Reported measurements

Measurements on PuF4 (ZrF4 type) yield a unit cell of a = 12.59 Å, b = 10.55 Å, c = 8.26 Å.
By experiment, one obtains for Si3Ti5 (hP16) a unit cell of a = 7.47 Å.
By experiment, one obtains for SrZrO3 (perovskite, cubic or pseudocubic cell) a unit cell of a = 4.1 Å.
By experiment, one obtains for YBa2Cu3O7 (film, orthorhombic, epitaxial c-axis film on (100) SrTiO3) a unit cell of c = 11.68 Å.
Measurements on DyAsO4 (I41/amd, zircon) yield a unit cell of a = 7.073 Å, c = 6.313 Å.
Measurements on Ba(Fe0.5U0.5)O3 (perovskite, (NH4)3FeF6 type) yield a unit cell of a = 8.312 Å.
By experiment, one obtains for ZnLu2S4 (olivine type, along b) a unit cell of b = 7.685 Å.
By experiment, one obtains for Li0.51Zn0.2Ti0.2V0.01Fe2.08O4 (ceramic, spinel) a unit cell of a = 8.356 Å.